Measured properties

As measured, Si (n-type, scattering-theory analysis of yield, with Au, 300 K) is found to have a Schottky barrier for electrons of 804 meV.
Si (n-type Si, with TaSi2) was studied experimentally, and its Schottky barrier for electrons equals 600 meV.
GaAs ((110) face, 1e+17 carriers per cm³, n-type, metal deposited as clusters on Xe buffer layer, about 35 A coverage, approximate metal-independent value, with Co) was studied experimentally, and its Schottky barrier for electrons equals 320 meV.